Measured properties

Researchers measured SiC (P63mc, 6H, at above 2500 C, for Sn) and found that its solid solubility is 1e+16 per cm³.

Researchers measured SiO2 (amorphous, counted as P2O5 units, for P2O5, 1523 K) and found that its solid solubility is 4.8e+18 per cm³.

Researchers measured Ge (maximum, for As) and found that its solid solubility is 8e+19 per cm³.

Researchers measured SiC (grown by sublimation from N2, for N, 2823 K) and found that its solid solubility is 3e+19 per cm³.

Researchers measured Si (maximum, for Al) and found that its solid solubility is 1.3e+19 per cm³.

When InAs (codoped, Zn/S = 1:1, total Zn + S, for Zn + S, 1073 K) is measured, the solid solubility is 7.9e+20 per cm³.

Researchers measured Si (approximate, at predeposition temperature, for P, 1123 to 1173 K) and found that its solid solubility is 5e+20 per cm³.

Researchers measured CdTe (stoichiometry not fixed, for Cu, 433 K) and found that its solid solubility is 5e+16 per cm³.

Researchers measured SiC (maximum, doped during sublimation growth, for Au) and found that its solid solubility is 4.9e+16 per cm³.

When Si (for In, 1273 K) is measured, the solid solubility is 3e+16 per cm³.

When Si (interstitial solubility, for Cu, 1373 K) is measured, the solid solubility is 5e+17 per cm³.

Researchers measured Si (maximum, total K content, disputed for possible surface contamination, for K, 1373 K) and found that its solid solubility is 7e+18 per cm³.

Researchers measured GaAs (for Cr) and found that its solid solubility is 1.6e+17 per cm³.

When Si (maximum, for B) is measured, the solid solubility is 1e+21 per cm³.

Researchers measured Ge (maximum (retrograde), equilibrium, for Bi) and found that its solid solubility is 6e+16 per cm³.

Researchers measured GaAs (maximum, for Tm, 1423 K) and found that its solid solubility is 4e+17 per cm³.